Measured properties

Ge (5.8e+20 carriers per cm³, p-type, B-implanted and annealed layer) | experimental | hole mobility 50 cm²/(V s)
CdTe (F-43m, zincblende, low carrier density, Hall, 300 K) | experimental | hole mobility 100 cm²/(V s)
FeO (non-stoichiometric Fe1-xO, 1273 K) | experimental | hole mobility 0.14 cm²/(V s)
Mg2Si (Fm-3m, antifluorite, 298 K) | experimental | hole mobility 70 cm²/(V s)
Cd0.8Zn0.2Te (undoped, high-pressure Bridgman, possibly trap-controlled, drift, 298 K) | experimental | hole mobility 120 cm²/(V s)
SmB66 (Fm-3c, 2.7e+16 carriers per cm³, YB66 type, Hall, 300 K) | experimental | hole mobility 15 cm²/(V s)
Mg0.14Zn0.86O (P63mc, film, 4.2e+15 carriers per cm³, wurtzite, p-type, MOCVD film on sapphire) | experimental | hole mobility 0.82 cm²/(V s)
ZnTe (zincblende and wurtzite not distinguished, 300 K) | experimental | hole mobility 110 cm²/(V s)